Experimental results

SrFe9Cr3O19 (4f1 site, relative to Rh, paramagnetic, for Fe, 800 K) by measurement -> isomer shift 0.01 mm/s
Lu2Fe14B (8j2 site, vs 57Co in Pd source, for Fe, 298 K) by measurement -> isomer shift -0.11 mm/s
Gd3Fe5O12 (Ia-3d, powder, garnet, 16a site, relative to α-Fe at room temperature, for Fe) by measurement -> isomer shift 0.39 mm/s
Fe (film, α, relative to alpha-Fe; 500 nm 57Fe layer on zirconium alloy, before irradiation, for Fe) by measurement -> isomer shift 0.02 mm/s
EuCl2 (against EuF3, for Eu) by measurement -> isomer shift -13.4 mm/s
Fe6(OH)12CO3 (green rust one, GR1(CO3), relative to alpha-Fe; Fe(III) site D3; interlayer water omitted from formula, for Fe, 78 K) by measurement -> isomer shift 0.47 mm/s
GdF3 (155Gd 87 keV line, absorber relative to source of Gd in Sm metal, for Gd) by measurement -> isomer shift 0.51 mm/s
Ru(NH3)5(SO2)Cl2 (relative to Ru metal at 4.2 K, for Ru, 4.2 K) by measurement -> isomer shift -0.61 mm/s
Fe3O4 (magnetite, relative to α-Fe, octahedral B site, magnetite in rust layer, for Fe) by measurement -> isomer shift 0.68 mm/s
Sr2Fe1.04Ru0.96O6 (Pnma, polycrystal, Fe3+ major subspectrum, above 90 K, relative to iron metal at room temperature, for Fe) by measurement -> isomer shift 0.36 mm/s
Yb3Ga5O12 (garnet, relative to YbAl2, for Yb, 4.2 K) by measurement -> isomer shift 0.24 mm/s
CaFe3Si2O8(OH) (ilvaite, delocalised Fe2+-Fe3+ at A sites, relative to alpha-Fe, for Fe, 425 K) by measurement -> isomer shift 0.67 mm/s
Ti0.931Fe0.069 (β, relative to α-Fe; 8 wt% Fe, homogenized, for Fe, 298 K) by measurement -> isomer shift -0.19 mm/s
Fe3O4 (Fd-3m, magnetite, relative to alpha-Fe; Fe2.5+ (octahedral) sextet, accessory magnetite in Valmalenco chrysotile, for Fe, 298 K) by measurement -> isomer shift 0.67 mm/s
Tb5Fe2B6 (vs alpha-Fe, Fe3 on R 6c site, for Fe, 80 K) by measurement -> isomer shift 0.77 mm/s
SrTeO4 (against 125I/Cu, for Te, 80 K) by measurement -> isomer shift -0.89 mm/s
Y2Fe17 (P63/mmc, Th2Ni17 type, relative to alpha-Fe, 4f site, for Fe, 85 K) by measurement -> isomer shift 0.324 mm/s
EuZn2 (against Eu2O3, for Eu, 4.2 K) by measurement -> isomer shift -9.4 mm/s
CaLaBaCu2.85Fe0.15O7 (P4/mmm, relative to metallic Fe at RT; doublet A, Fe at Cu(1) chain site, fourfold oxygen coordination, for Fe, 298 K) by measurement -> isomer shift 0.125 mm/s
MgFeSiO4 (Pnma, powder, olivine, Fe2+ at M1, against alpha-Fe at room temperature, annealed at 500 C, for Fe, 573 K) by measurement -> isomer shift 0.92 mm/s
K4Fe(CN)6(H2O)3 (relative to metallic iron, for Fe, 143 K) by measurement -> isomer shift 0.02 mm/s
Rb2TeCl6 (against 125I/Cu, for Te, 80 K) by measurement -> isomer shift 1.95 mm/s
FeTe1.97 (powder, doublet II, relative to Co57 in Pd source, for Fe, 298 K) by measurement -> isomer shift 0.31 mm/s
SnF2 (orthorhombic, relative to alpha-Sn, for Sn) by measurement -> isomer shift 1.2 mm/s
EuBa2Fe0.03Cu2.97O7 (powder, against natural iron; doublet B, gamma ray perpendicular to c, for Fe, 77 K) by measurement -> isomer shift 0.4 mm/s
DyCo3FeB (2c site, relative to alpha-Fe, for Fe, 85 K) by measurement -> isomer shift -0.007 mm/s
PbFe0.46Nb0.46Ti0.08O3 (ceramic, perovskite, relative to metallic iron, approximate value, for Fe, 298 K) by measurement -> isomer shift 0.4 mm/s
Fe2(SO4)3 (against stainless steel source at room temperature, for Fe, 298 K) by measurement -> isomer shift 0.55 mm/s
NdFe12B6 (18h site, relative to α-Fe, metastable phase in multiphase sample, for Fe, 20 K) by measurement -> isomer shift 0.09 mm/s
Fe2O3 (R-3c, α, haematite, relative to Fe metal, for Fe, 298 K) by measurement -> isomer shift 0.38 mm/s
YCo3FeB (2c site, relative to alpha-Fe, for Fe, 78 K) by measurement -> isomer shift -0.016 mm/s
Ag (dilute 57Co/57Fe impurity in host, against iron metal at room temperature, for Fe) by measurement -> isomer shift 0.514 mm/s